Reported measurements

As measured, UN1.466 (β, 298 K) is found to have a formation enthalpy of -362.9 kJ/mol.

FeS (pyrrhotite, 298.15 K) was studied experimentally, and its formation enthalpy equals -100.96 kJ/mol.